{"formula": "Fe (highest-purity specimen, 100 K)", "source": "lab-measured", "thermal conductivity [W/(m K)]": 132}
{"formula": "GdB6 (ceramic, total, hot-pressed sample, 298 K)", "source": "lab-measured", "thermal conductivity [W/(m K)]": 20}
{"formula": "Cd (distorted hexagonal, 573 K)", "source": "lab-measured", "thermal conductivity [W/(m K)]": 89}
{"formula": "Sn (298 K)", "source": "lab-measured", "thermal conductivity [W/(m K)]": 62}
{"formula": "Ag (at unstated reference temperature, 300-400 K range)", "source": "lab-measured", "thermal conductivity [W/(m K)]": 429}
{"formula": "Pt (293 K)", "source": "lab-measured", "thermal conductivity [W/(m K)]": 74}
{"formula": "ZrO2 (at theoretical density, 1673 K)", "source": "lab-measured", "thermal conductivity [W/(m K)]": 2.4}
{"formula": "SiO2 (amorphous, fused silica, 1073 K)", "source": "lab-measured", "thermal conductivity [W/(m K)]": 2.3}